Values from experiment

Task: give the experimental result for UO2 (for O, 593 to 1123 K).
Answer: Frenkel pair formation energy 3.1 eV

Q: What Frenkel pair formation energy has been measured for AgBr (for Ag)?
A: 1.2 eV.

Task: give the experimental result for AgBr (approximate value).
Answer: Frenkel pair formation energy 1.3 eV

Q: What Frenkel pair formation energy has been measured for Al (electron irradiated, for Al)?
A: 3.7 eV.

Q: What Frenkel pair formation energy has been measured for AgI (for Ag)?
A: 0.69 eV.

Task: give the experimental result for AgBr (defect interactions neglected in analysis, for Ag).
Answer: Frenkel pair formation energy 1.2 eV